Reported measurements

composition	saturation moment per atom (experimental) [μB]
MnNiSi0.4Ge0.6 (at 20 kOe, 300 K)	0.92
Fe (mean moment per iron atom)	2.2
Mn0.6Zn0.4Fe2O4	0.93
Ni0.9516Ti0.0484 (extrapolated to 0 K, 0 K)	0.43
Fe (cubic)	2.2
GdCo3 (amorphous, film, 4.2 K)	0.7
Cu1.5Mn1.5O4 (spinel)	0.48
YCo11Ti (I4/mmm, ThMn12 type, 293 K)	0.99
Er3Fe5O12 (Ia-3d, garnet, 0 K)	0.51
Pr0.6Dy0.4Al2 (4.2 K)	0.73
Ba2Mn2Fe12O22 (R-3m, Y-type hexaferrite, 0 K)	0.28
Mg1.0133Fe1.98V0.0067O4 (Fd-3m, ceramic, spinel, quenched from 900 C, 0 K)	0.27